## TiO2 (I41/amd, anatase, for Ti-O)
Experimental results
bond length: 1.95 Å

## La0.7Ba0.285Ca0.015MnO3 (R-3c, polycrystal, rhombohedral perovskite, mean Mn-O distance, for Mn-O)
Experimental results
bond length: 1.9614 Å

## CsNiCl3 (P63/mmc, for Cs-Cl)
Experimental results
bond length: 3.59 Å

## LiGaS2 (Pna21, β-NaFeO2 type, shortest of four, for Ga-S)
Experimental results
bond length: 2.252 Å

## Ba1.14Mo8O16 (triclinic, Mo(2)-O(2), regular clusters, for Mo-O)
Experimental results
bond length: 2.055 Å

## Cs11O3Rb (Pmn21, mean, Cs coordinated by three O, for Cs-O)
Experimental results
bond length: 2.99 Å

## Ni (cF4, for Ni-Ni, 298 K)
Experimental results
bond length: 2.492 Å

## CdI2 (for Cd-I)
Experimental results
bond length: 2.98 Å

## Sr2As2O7 (P41, shortest Sr-O, Sr(2)-O(10) site pair, for Sr-O, 296 K)
Experimental results
bond length: 2.442 Å

## Cs8Mo30S32 (R-3, within Mo(1) triangle, for Mo-Mo)
Experimental results
bond length: 2.65 Å

## ICl2AlCl4 (within ICl2+ cation, shorter bond, for I-Cl)
Experimental results
bond length: 2.26 Å

## Al2SiO5 (P-1, kyanite, mean over six-coordinated Al3 site, for Al-O)
Experimental results
bond length: 1.918 Å

## Ni4.6Si2B (I4/mcm, W5Si3 type, for Ni-B)
Experimental results
bond length: 2.17 Å

## Ho7FeI12 (R-3, shorter of two cluster distances, for Ho-Ho)
Experimental results
bond length: 3.6394 Å

## MgSiO3 (ilmenite, average, 6-coordinated Si, for Si-O)
Experimental results
bond length: 1.8 Å

## Sc (P63/mmc, A3 (hcp), shorter of two near-neighbour distances, for Sc-Sc, 298 K)
Experimental results
bond length: 3.256 Å